{"formula": "Cr (300 K)", "source": "experimental", "linear thermal expansion coefficient [10⁻⁶/K]": 4.44}